Reported measurements

Measurements on Al (purity at least 99.9%, 8 K) yield a thermal conductivity of 57.3 W/(cm K).
By experiment, one obtains for Al2O3 (substrate, rounded guide value) a thermal conductivity of 0.35 W/(cm K).
Measurements on ZrO2 (ceramic, 8-10% porosity, slip-cast and fired, 818.2 K) yield a thermal conductivity of 0.018 W/(cm K).
Measurements on CaTiO3 (317.8 K) yield a thermal conductivity of 0.0473 W/(cm K).
Measurements on C (Fd-3m, diamond, isotopically pure diamond, 298 K) yield a thermal conductivity of 35 W/(cm K).
By experiment, one obtains for Au (high-purity, 300 K) a thermal conductivity of 3.17 W/(cm K).
By experiment, one obtains for Mg0.99Ni0.01O (ceramic, solid solution, corrected to zero porosity, 464.2 K) a thermal conductivity of 0.197 W/(cm K).
By experiment, one obtains for Y3Al5O12 (Ia-3d, garnet, Nd-doped laser crystal) a thermal conductivity of 0.13 W/(cm K).
Measurements on PbZrO3 (ceramic, 74.5% dense, measured in vacuum, 345.2 K) yield a thermal conductivity of 0.0136 W/(cm K).
By experiment, one obtains for Al2O3 (ceramic, alumina substrate) a thermal conductivity of 0.2 W/(cm K).
Measurements on Cu (electronic part, no lattice part listed) yield a thermal conductivity of 3.96 W/(cm K).
By experiment, one obtains for Mg (at least 99.9% pure, 10 K) a thermal conductivity of 11.7 W/(cm K).
By experiment, one obtains for TiO2 (polycrystal, 99.5% pure, 98% dense, 700 K) a thermal conductivity of 0.0439 W/(cm K).
By experiment, one obtains for Ge (300 K) a thermal conductivity of 0.6 W/(cm K).
Measurements on CaSnO3 (ceramic, sample density 5.08 g/cm3, water absorption 0.57%, 317.9 K) yield a thermal conductivity of 0.0302 W/(cm K).
Measurements on Nb (1000 K) yield a thermal conductivity of 0.611 W/(cm K).